Experimental results

Experiment gives FeSiO3 (orthorhombic) a formation enthalpy of -1195 kJ/mol.
Experiment gives WO2Cl2 (298 K) a formation enthalpy of -780 kJ/mol.
Experiments find that Al2SiO5 (kyanite, 298 K) has a formation enthalpy of -2589.5 kJ/mol.
Experiment gives Ni3S2 (from rhombic sulfur, 298 K) a formation enthalpy of -199 kJ/mol.
Experiment gives Cs2UO4 (weighted average of three determinations, 298.15 K) a formation enthalpy of -1928 kJ/mol.
Experiment gives MoSi2 (298 K) a formation enthalpy of -142 kJ/mol.
Experiment gives WO2 (298 K) a formation enthalpy of -548.1 kJ/mol.
Experiment gives Fe2O3 (298 K) a formation enthalpy of -820 kJ/mol.
Experiment gives CsHSO4 (298 K) a formation enthalpy of -1158.1 kJ/mol.
Experiment gives Mn3C a formation enthalpy of -15.07 kJ/mol.
Experiments find that ZrF4 (monoclinic, 298 K) has a formation enthalpy of -1911 kJ/mol.
Experiments find that Hf5Si3 (298 K) has a formation enthalpy of -559 kJ/mol.
Experiment gives NbO2 (298 K) a formation enthalpy of -812 kJ/mol.
Experiment gives PbO (powder, yellow, 298.15 K) a formation enthalpy of -218.06 kJ/mol.
Experiments find that MnCl2 (298 K) has a formation enthalpy of -473 kJ/mol.
Experiment gives NdCl3(H2O)6 (298.15 K) a formation enthalpy of -2897 kJ/mol.
Experiments find that Mo2C (β, hexagonal L'3, 298 K) has a formation enthalpy of -49 kJ/mol.
Experiments find that Al2SiO5 (Pnnm, andalusite, 298.15 K) has a formation enthalpy of -2592 kJ/mol.
Experiments find that HgO (298 K) has a formation enthalpy of -90.7 kJ/mol.
Experiments find that H3PO4 (relative to red phosphorus, 298 K) has a formation enthalpy of -1260 kJ/mol.
Experiments find that VH0.5 (283 to 413 K) has a formation enthalpy of -21 kJ/mol.
Experiments find that CaF2 (Fm-3m, fluorite, 298 K) has a formation enthalpy of -1220 kJ/mol.
Experiment gives Cs2SeO4 (298.15 K) a formation enthalpy of -1138.7 kJ/mol.
Experiment gives Ga2Se3 (298 K) a formation enthalpy of -439 kJ/mol.